Sr(SnF3)2 (against alpha-Sn, for Sn, 80 K) | experimental | isomer shift 1.19 mm/s